Measurements on Y (heat of sublimation to monatomic gas at 298 K, 298 K) yield a cohesive energy of 101 kcal/mol.
Measurements on Ge (Fd-3m, diamond type) yield a cohesive energy of 85 kcal/mol.
Measurements on W (heat of formation of gaseous atoms) yield a cohesive energy of 202 kcal/mol.
Measurements on Re (P63/mmc, hcp, enthalpy of sublimation) yield a cohesive energy of 185 kcal/mol.
By experiment, one obtains for Tc (heat of atomization at 25 C, 298 K) a cohesive energy of 155 kcal/mol.
Measurements on Tl (enthalpy of atomisation at 298 K, 298 K) yield a cohesive energy of 44 kcal/mol.
Measurements on Am (heat of atomization at 298 K, 298 K) yield a cohesive energy of 66 kcal/mol.
Measurements on Si (enthalpy of atomisation at 298 K, 298 K) yield a cohesive energy of 109 kcal/mol.
By experiment, one obtains for Sm (heat of sublimation at 25 C, 298 K) a cohesive energy of 49 kcal/mol.
By experiment, one obtains for Ca (heat of formation of gaseous atoms) a cohesive energy of 42 kcal/mol.
Measurements on Fe (heat of sublimation at 298 K, 298 K) yield a cohesive energy of 100 kcal/mol.
By experiment, one obtains for Ca (heat of sublimation to atoms at 25 C, 298 K) a cohesive energy of 42 kcal/mol.
Measurements on La2S3 yield a cohesive energy of 684 kcal/mol.
Measurements on Sm (heat of vaporization at 0 K) yield a cohesive energy of 49 kcal/mol.
By experiment, one obtains for In (heat of atomization at 300 K, 300 K) a cohesive energy of 58 kcal/mol.
Measurements on AlP (F-43m, zincblende) yield a cohesive energy of 198 kcal/mol.
Measurements on BeI2 yield a cohesive energy of 180 kcal/mol.
By experiment, one obtains for Sm (heat of vaporization at 0 K, 0 K) a cohesive energy of 49 kcal/mol.
By experiment, one obtains for Ta (heat of atomization at 298 K, 298 K) a cohesive energy of 187 kcal/mol.
Measurements on Au (sublimation enthalpy at 298 K, 298 K) yield a cohesive energy of 88 kcal/mol.
Measurements on Al2O3 (enthalpy of atomisation at 298.15 K, 298.15 K) yield a cohesive energy of 734 kcal/mol.
By experiment, one obtains for Tb (P63/mmc, hcp, heat of sublimation) a cohesive energy of 94 kcal/mol.
Measurements on SnO2 (atomization energy per formula unit) yield a cohesive energy of 330 kcal/mol.
By experiment, one obtains for Au (approximate, heat of condensation) a cohesive energy of 87 kcal/mol.